- LaOI (P4/nmm, PbFCl type, four halogens in same layer, for La-I): bond length (measured) 3.5 Å
- CoOOH (γ, for Co-O): bond length (measured) 1.9 Å
- Cu2Te (for Cu-Te): bond length (measured) 2.7 Å
- AgNpO2(SeO3) (β, Se(2) site, for Se-O): bond length (measured) 1.7 Å
- SrPt2Si2 (I4/mmm, ThCr2Si2 type, for Pt-Si): bond length (measured) 2.4 Å
- Y3Fe5O12 (Ia-3d, garnet, octahedral Fe site, for Fe-O): bond length (measured) 2 Å
- Li(N2H5)SO4 (for N-N): bond length (measured) 1.4 Å
- ZrSe2 (P-3m1, CdI2 type, for Zr-Se): bond length (measured) 2.7 Å
- NaGdF4 (P-6, hexagonal β, mixed Gd/Na site 1f, three nearest F, for Gd-F): bond length (measured) 2.4 Å
- Cs2Pt (Ni2In type, three nearest Cs, six more at 4.04 A, for Cs-Pt): bond length (measured) 3.3 Å
- Ho7PtI12 (R-3, for Ho-Pt, 293 K): bond length (measured) 2.7 Å
- Na8(AlGeO4)6Cl2 (sodalite, for Na-O): bond length (measured) 2.4 Å
- ThCl4 (α, four nearest of eight neighbours, for Th-Cl): bond length (measured) 2.9 Å
- ThO2 (fluorite, for Th-O): bond length (measured) 2.4 Å
- SnSO4 (average of the three bonds in the pyramidal Sn(II) site, for Sn-O): bond length (measured) 2.3 Å
- As2O3 (amorphous, for As-O): bond length (measured) 1.8 Å
- InMo6S8 (R-3, rhombohedral, shortest distance from M atom in site 1, for In-S): bond length (measured) 2.5 Å
- CuMgAl2 (δ-CuMgAl2 (oC16), for Al-Al): bond length (measured) 2.8 Å
- LaRe2Si2 (Imma, for La-Si): bond length (measured) 3.1 Å
- InN (P63mc, wurtzite, average over the four bonds, for In-N): bond length (measured) 2.2 Å
- K8Sn44 (Pm-3n, clathrate-I, shortest framework bond, at position 3, split-site refinement with vacancies, for Sn-Sn): bond length (measured) 2.7 Å
- Lu (P63/mmc, hcp, for Lu-Lu): bond length (measured) 3.5 Å
- Nd (Im-3m, β, bcc, high-temperature phase, above 1128 K, for Nd-Nd): bond length (measured) 3.6 Å
- K8Nb7P7O39 (P-1, shortest at K1 site, average structure of modulated phase, for K-O, 293 K): bond length (measured) 2.7 Å